Experimental results

When HfC (Fm-3m, B1 NaCl) is measured, the shear modulus is 193 GPa.